V (600 K) was studied experimentally, and its thermal conductivity equals 33 W/(m K).
Th3(As0.9Sb0.1)4 was studied experimentally, and its thermal conductivity equals 4.3 W/(m K).
Al2O3 (ceramic, 99% alumina ceramic) was studied experimentally, and its thermal conductivity equals 29 W/(m K).
Cu0.706Zn0.294 (polycrystal, 293 K) was studied experimentally, and its thermal conductivity equals 121 W/(m K).
As measured, ZrO2 (approximate value, 673 K) is found to have a thermal conductivity of 2 W/(m K).
La (polycrystal, 373.2 K) was studied experimentally, and its thermal conductivity equals 14 W/(m K).
As measured, AlN (ceramic, 2% Y2O3 + 2% Li2O + 3% CaF2 sintering aid, sintered 5 GPa 1600 C) is found to have a thermal conductivity of 145 W/(m K).
Al2O3 (sapphire, 298 K) was studied experimentally, and its thermal conductivity equals 36 W/(m K).
As measured, W (bcc) is found to have a thermal conductivity of 163 W/(m K).
As measured, Mo (173 K) is found to have a thermal conductivity of 138 W/(m K).
Sb2Te3 (film, lattice part, solution-processed film, 423 K) was studied experimentally, and its thermal conductivity equals 0.57 W/(m K).
TiN (Fm-3m, NaCl type) was studied experimentally, and its thermal conductivity equals 19 W/(m K).